Reported measurements

| compound | standard entropy [J/(mol K)], lab-measured |
|---|---|
| ZrCl4 | 181 |
| MnO (298 K) | 59.8 |